[experimental] Si (enthalpy of atomisation at 298.15 K, 298.15 K): cohesive energy = 455.6 kJ/mol
[experimental] Zr (enthalpy of sublimation at 25 C, 298 K): cohesive energy = 612.1 kJ/mol
[experimental] H3PO4 (enthalpy of atomisation at 298 K, 298 K): cohesive energy = 3243.3 kJ/mol
[experimental] Ga (enthalpy of atomization): cohesive energy = 277 kJ/mol
[experimental] LiBr: cohesive energy = 614 kJ/mol
[experimental] Mo (Im-3m, bcc, standard enthalpy of atomisation, 298 K): cohesive energy = 658.1 kJ/mol
[experimental] Re (enthalpy of atomisation at 298 K, 298 K): cohesive energy = 778.6 kJ/mol
[experimental] Lu (0 K): cohesive energy = 428 kJ/mol
[experimental] Zn (atomisation enthalpy at 25 C, 298 K): cohesive energy = 130.4 kJ/mol
[experimental] S (enthalpy of atomisation at 298 K, 298 K): cohesive energy = 277.17 kJ/mol
[experimental] Pd (fcc, atomisation enthalpy at 298 K, 298 K): cohesive energy = 393.3 kJ/mol
[experimental] Mg (standard enthalpy of atomization): cohesive energy = 147 kJ/mol
[experimental] Zr (enthalpy of atomisation at 298 K, 298 K): cohesive energy = 600 kJ/mol
[experimental] Ag (sublimation enthalpy to atoms): cohesive energy = 284.9 kJ/mol
[experimental] Pt (enthalpy of atomisation at 298 K, from standard state, 298 K): cohesive energy = 565.7 kJ/mol
[experimental] Bi (enthalpy of atomization at 298 K, 298 K): cohesive energy = 207 kJ/mol
[experimental] Ru (heat of sublimation): cohesive energy = 647.4 kJ/mol
[experimental] Pr (standard enthalpy of atomisation): cohesive energy = 373 kJ/mol
[experimental] W (sublimation enthalpy to monatomic gas at 298 K, 298 K): cohesive energy = 849.4 kJ/mol
[experimental] K (enthalpy of atomization at room temperature, 298 K): cohesive energy = 89 kJ/mol
[experimental] P (standard enthalpy of atomization at 25 C, most stable form, 298 K): cohesive energy = 315 kJ/mol
[experimental] W (standard enthalpy of atomisation at 298 K, 298 K): cohesive energy = 849.4 kJ/mol
[experimental] W (sublimation enthalpy): cohesive energy = 829 kJ/mol
[experimental] As (atomization enthalpy at 298 K, 298 K): cohesive energy = 301.8 kJ/mol
[experimental] Mg (enthalpy of sublimation): cohesive energy = 150 kJ/mol
[experimental] V (atomisation enthalpy at 298 K from standard-state element, 298 K): cohesive energy = 515.5 kJ/mol
[experimental] Na (enthalpy of atomization at 25 C, 298 K): cohesive energy = 108 kJ/mol
[experimental] Al (0 K): cohesive energy = 324 kJ/mol
[experimental] Cs (standard atomization enthalpy at 298 K, not 0 K, 298 K): cohesive energy = 76.5 kJ/mol
[experimental] Fe (standard atomisation enthalpy): cohesive energy = 417 kJ/mol
[experimental] V (heat of sublimation): cohesive energy = 540 kJ/mol
[experimental] Mn (sublimation enthalpy at 298 K, 298 K): cohesive energy = 291 kJ/mol